Values from experiment

Experiment gives Sm(NO3)3 (298 K) a formation enthalpy of -289.7 kcal/mol. Experiment gives InP (298 K) a formation enthalpy of -22.3 kcal/mol. Experiment gives Cu2S (crystalline, from alpha sulfur) a formation enthalpy of -19 kcal/mol. Experiments find that ZnBr2 has a formation enthalpy of -76 kcal/mol. Experiment gives Sm2O3 (298 K) a formation enthalpy of -430 kcal/mol. Experiments find that Bi2(SO4)3 (298 K) has a formation enthalpy of -608 kcal/mol. Experiments find that SrS (298 K) has a formation enthalpy of -108.2 kcal/mol. Experiments find that Nb5Si3 (298 K) has a formation enthalpy of -116 kcal/mol. Experiments find that Na2Se(H2O)4.5 (298 K) has a formation enthalpy of -398.2 kcal/mol. Experiments find that Al2O3(H2O) (298 K) has a formation enthalpy of -471 kcal/mol. Experiment gives La3S4 (298 K) a formation enthalpy of -401 kcal/mol. Experiments find that Fe3Si4O10(OH)2 (298 K) has a formation enthalpy of -1152.6 kcal/mol.